Laboratory data

As measured, Hf5Si3 (298 K) is found to have a formation enthalpy of -559 kJ/mol.
As measured, CaH2 (298 K) is found to have a formation enthalpy of -186.9 kJ/mol.
Cu2Sn4S9 (298 K) was studied experimentally, and its formation enthalpy equals -650.9 kJ/mol.
Ca3P2 (298 K) was studied experimentally, and its formation enthalpy equals -506 kJ/mol.
ZrO2 (298 K) was studied experimentally, and its formation enthalpy equals -1100.6 kJ/mol.
RbO2 (298 K) was studied experimentally, and its formation enthalpy equals -289 kJ/mol.
Fe(OH)2 (P-3m1, C6 type, 298.15 K) was studied experimentally, and its formation enthalpy equals -569 kJ/mol.
Ca3Si2O7 (298 K) was studied experimentally, and its formation enthalpy equals -3928 kJ/mol.